- NiO (Fm-3m, NaCl type, approximate, charge-transfer absorption edge): optical gap (lab-measured) 4.0 eV
- ZnO (film, Tauc plot): optical gap (lab-measured) 3.3 eV